Measured properties

[measured] CoSO4(H2O)7 (at 589 nm, greatest principal value): refractive index = 1.489
[measured] NaCl (Fm-3m, at 656.304 nm, rock salt, in air): refractive index = 1.5407
[measured] Ca2Al1.4Fe0.6SiO7(H2O)8 (at 589 nm, gehlenite hydrate, hexagonal plates, mean index): refractive index = 1.525
[measured] SiO2 (amorphous, at 589 nm, lechatelierite (silica glass)): refractive index = 1.46
[measured] HgS (α (cinnabar), in the basal plane): refractive index = 2.854
[measured] CuGaS2 (I-42d, at 1000 nm, in the basal plane): refractive index = 2.5517
[measured] Fe2(SeO3)3(H2O)6 (P21/c, at 589 nm, mandarinoite, least principal value): refractive index = 1.715
[measured] BaTiSi3O9 (at 589 nm, benitoite, along c): refractive index = 1.804
[measured] CeBr3 (at 371 nm): refractive index = 2.09
[measured] KHo(SO4)2(H2O) (P21/c, at 591 nm, greatest principal value, 298 K): refractive index = 1.594
[measured] VO2 (P42/mnm, film, at 1500 nm, rutile, metallic phase, CVD at 525 °C, 0.2 L/min O2, 338 K): refractive index = 1.627
[measured] LiNbO3 (R3c, at 633 nm, near-stoichiometric composition, in the basal plane): refractive index = 2.288
[measured] CsCl (long-wavelength electronic limit n_inf, extrapolated): refractive index = 1.62
[measured] Na3Mg(CO3)2Cl (at 589 nm): refractive index = 1.514
[measured] ZrO2 (film, orthorhombic, sputtered, annealed in air at 1073 K): refractive index = 2.1
[measured] MgSiO3 (at 589 nm, enstatite, single value for birefringent crystal): refractive index = 1.65